{"formula": "NdNi4B (Imma, orthorhombic)", "source": "experimental", "Curie temperature [K]": 11}
{"formula": "Fe3O4", "source": "experimental", "Curie temperature [K]": 848}
{"formula": "Ga0.95Mn0.05As (film, 5 nm epitaxial layer on (100) GaAs, estimated from FMR spectra)", "source": "experimental", "Curie temperature [K]": 130}
{"formula": "Fe", "source": "experimental", "Curie temperature [K]": 1040}